Experiments find that ZnO (film, B exciton, epitaxial on sapphire, 295 K) has an exciton binding energy of 50.4 meV.
Experiments find that CuAlSe2 (B (Γ5) exciton, 10 K) has an exciton binding energy of 22 meV.
Experiments find that Cu2O (n=1 exciton, approximate) has an exciton binding energy of 150 meV.
Experiments find that CdTe (direct exciton) has an exciton binding energy of 10.5 meV.
Experiment gives GaAs (bulk) an exciton binding energy of 4 meV.
Experiments find that GaAs (1.4 K) has an exciton binding energy of 4.7 meV.
Experiment gives CuGaSe2 (film) an exciton binding energy of 13 meV.
Experiment gives MoS2 an exciton binding energy of 50 meV.
Experiments find that CuBr (F-43m, zincblende) has an exciton binding energy of 108 meV.
Experiment gives GaN (A exciton, unstrained, 2 K) an exciton binding energy of 24 meV.
Experiments find that FeSi2 (Cmce, film, β) has an exciton binding energy of 11 meV.
Experiments find that BN (P63/mmc, hexagonal) has an exciton binding energy of 130 meV.